Reported measurements

As measured, Ag3Co2SbO6 (delafossite type, zero field) is found to have a Néel temperature of 21 K.
LaVO3 (powder, perovskite) was studied experimentally, and its Néel temperature equals 142 K.
As measured, Tb (antiferromagnetic above 219 K, ferromagnetic below) is found to have a Néel temperature of 230 K.
HoPd2Sn (Fm-3m, L2_1 (Heusler)) was studied experimentally, and its Néel temperature equals 4.2 K.
ErSi was studied experimentally, and its Néel temperature equals 10 K.
SmBa2Cu3O7 (oxygen content 7-x) was studied experimentally, and its Néel temperature equals 0.6 K.
As measured, KMnF3 (P4/mbm, tetragonal) is found to have a Néel temperature of 88 K.
As measured, Rb2Mn0.5Ni0.5F4 (K2NiF4 type, mean of slightly smeared transition) is found to have a Néel temperature of 69 K.
As measured, CuCl2(H2O)2 is found to have a Néel temperature of 4.3 K.
Mn (I-43m, α) was studied experimentally, and its Néel temperature equals 98 K.
As measured, FeO (fcc cation lattice) is found to have a Néel temperature of 198 K.
As measured, BiFeO3 (R3c, rhombohedral perovskite) is found to have a Néel temperature of 640 K.
As measured, NpAs (Fm-3m, rock-salt) is found to have a Néel temperature of 174 K.
As measured, FeMn (Fm-3m, fcc) is found to have a Néel temperature of 510 K.
As measured, Gd2CuO4 (I4/mmm, Gd sublattice ordering, for Gd) is found to have a Néel temperature of 6.5 K.
As measured, Er0.7Pr0.3 (polycrystal) is found to have a Néel temperature of 38 K.
As measured, CaCrO3 (orthorhombic perovskite, approximate) is found to have a Néel temperature of 80 K.
As measured, BaCo2Si2O7 (C2/c) is found to have a Néel temperature of 21 K.
As measured, Eu3O4 (Pnma, CaFe2O4 type, approximate) is found to have a Néel temperature of 5 K.
MoF3 was studied experimentally, and its Néel temperature equals 172 K.
As measured, CaCu3Ti4O12 (A-site ordered perovskite, approximate, G-type order) is found to have a Néel temperature of 25 K.
As measured, ErSi (Cmcm, CrB type) is found to have a Néel temperature of 10 K.
As measured, Tm (hexagonal, longitudinal spin wave to paramagnetic) is found to have a Néel temperature of 56 K.
As measured, Cr2O3 (bulk, approximate) is found to have a Néel temperature of 307 K.